Reported measurements

Researchers measured Sb2Se3 (Pnma, antimonselite) and found that its density is 5.88 g/cm³. When HgS (hypercinnabar) is measured, the density is 7.43 g/cm³. When Ca3V2(SiO4)3 (Ia-3d, goldmanite (garnet)) is measured, the density is 3.74 g/cm³. Researchers measured ZnSe (CVD material) and found that its density is 5.27 g/cm³. Researchers measured Al2O3 (α) and found that its density is 3.987 g/cm³. When CoAs3 (skutterudite) is measured, the density is 6.79 g/cm³. Researchers measured Sn (as-cast) and found that its density is 7.29 g/cm³. Researchers measured Zn (given as relative density) and found that its density is 7.133 g/cm³.